Experimental results

formula & method & heat capacity [J/(mol K)] \\
\hline
CaMg(CO3)2 (R-3, dolomite, 293 K) & experiment & 162 \\
SiC (beta, CVD material, 298 K) & experiment & 28 \\
CaSO4(H2O)2 (298.15 K) & experiment & 186 \\
KCl (298 K) & experiment & 51 \\
YbF3 (298 K) & experiment & 92 \\
Nd (298 K) & experiment & 30 \\
Pt (fcc, 293 K) & experiment & 26 \\
AlN (ceramic, 98-99.8% purity) & experiment & 30 \\
TiO2 (I41/amd, anatase, 298 K) & experiment & 56 \\
Os (P63/mmc, hcp) & experiment & 25 \\
Zr (mean over 0 to 100 C, 273 to 373 K) & experiment & 26 \\
V (mean over 0-100 C, 273 to 373 K) & experiment & 25 \\
ZnO (mean over 0 to 100 C, 273 to 373 K) & experiment & 43 \\
ZnO (290 to 371 K) & experiment & 42 \\
Fe (323 K) & experiment & 26 \\
MgSO4(H2O)6 (282 K) & experiment & 334 \\
Er (hcp, 298 K) & experiment & 28 \\
TiO2 (rutile, 298 K) & experiment & 55 \\
CaAl4O7 (298 K) & experiment & 198 \\
Cu (polycrystal, oxygen-free copper, 298 K) & experiment & 24 \\
NaCl (298 K) & experiment & 51 \\
BeAl2O4 (Pnma, chrysoberyl, 323 K) & experiment & 106 \\
CsHF2 (302.74 K) & experiment & 89 \\
YVO4 (300 K) & experiment & 104 \\